Laboratory data

formula & method & heat of fusion [kcal/mol] \\
\hline
Na2B4O7 (orthorhombic) & experiment & 18 \\
P (white) & experiment & 0.16 \\
NaNO3 & experiment & 3.9 \\
ZrCl4 (under its own vapour pressure) & experiment & 12 \\